Experiments find that Sn (I41/amd, β (tetragonal)) has a unit cell of a = 5.84 Å, c = 3.15 Å.

Experiment gives MnMoO4 (MnMoO4 II (high-pressure, monoclinic), quenched to ambient conditions) a unit cell of a = 4.822 Å.